composition & method & formation enthalpy [kJ/mol] \\
\hline
AlF3(H2O)3 (298 K) & experiment & -2297 \\
CeSi2 (298 K) & experiment & -188.28 \\
Ca3Si2O7(H2O)3 (298 K) & experiment & -4782.3 \\
Sr(N3)2 (298 K) & experiment & 8.8 \\
UO2Cl2 (298.15 K) & experiment & -1243.6 \\
Mg(OH)2 (P-3m1, brucite, 298.15 K) & experiment & -924.66 \\
CaAl2SiO6 (pyroxene, 298.15 K) & experiment & -3280.3 \\
BeSO4 (298 K) & experiment & -1205.2 \\
Na2O (298 K) & experiment & -414.6 \\
SnTe3O8 (cubic, 298 K) & experiment & -1642 \\
MgBr2(H2O)6 (C2/m, monoclinic, 298.15 K) & experiment & -2407 \\
SiO2 (low-cristobalite, 298 K) & experiment & -907.6 \\
Na2NpO4 (β, 298.15 K) & experiment & -1748.5 \\
Mn5N2 (298 K) & experiment & -241.7 \\
NiS2 (cubic, 298.15 K) & experiment & -131.38 \\
AlCl3 (298 K) & experiment & -705.6 \\
Al2O3 (R-3c, corundum, 298.15 K) & experiment & -1675.7 \\
Ga2O3 & experiment & -1105 \\
Mn2O3 (cubic, 293 K) & experiment & -971.1 \\
ZrRu & experiment & -150 \\
TiO2 (298 K) & experiment & -910.9 \\
Na2S (298 K) & experiment & -372.4 \\
C (Fd-3m, diamond, relative to graphite, 298 K) & experiment & 1.87 \\
NbBe12 (298.15 K) & experiment & -125.52 \\
FeOOH (goethite, 298 K) & experiment & -568.2 \\
Sb4O6 (Fd-3m, senarmontite, 298 K) & experiment & -1400 \\
Ag2S (298 K) & experiment & -32.61 \\
NbC (298 K) & experiment & -138.1 \\
AlCl3 (298 K) & experiment & -707.1 \\
Ag7SbS6 (298 K) & experiment & -218 \\
CoF2 (298 K) & experiment & -692.9 \\
LiCl & experiment & -406.78 \\